Laboratory data

CoAs3 (skutterudite, lattice part, approximate) | experimental | thermal conductivity 14 W/(m K)
TiC (ceramic, unirradiated, spark plasma sintered, 3% porosity, 298 K) | experimental | thermal conductivity 17 W/(m K)